Laboratory data

formula, source, elastic constant C13 [GPa]
"Mg2SiO4 (wadsleyite, adiabatic, 298 K)", lab-measured, 110
"Co (P63/mmc, hcp)", lab-measured, 102.1
"CdS (hexagonal, constant electric field)", lab-measured, 51
"Pr (hexagonal, 298 K)", lab-measured, 14.3
ZrSiO4 (zircon), lab-measured, 149
"U (α, 298 K)", lab-measured, 21.8
"SiO2 (α, 298 K)", lab-measured, 11.91
"K2Pt(CN)4Br0.3(H2O)3 (zero sound, protonated, tetragonal, 290 K)", lab-measured, 20
"Mg (hexagonal, isothermal, 293 K)", lab-measured, 20.8
"Lu (P63/mmc, hcp, 77.2 K)", lab-measured, 28.3
"Mg (P63/mmc, hcp, adiabatic, 300 K)", lab-measured, 21.44
"LiTaO3 (trigonal, constant electric field)", lab-measured, 80
"MgSiO3 (enstatite, orthorhombic, adiabatic, 298 K)", lab-measured, 54
GaS, lab-measured, 14.3
"Al2O3 (R-3c, sapphire)", lab-measured, 114
"NaNO3 (nitratine, 298 K)", lab-measured, 19.3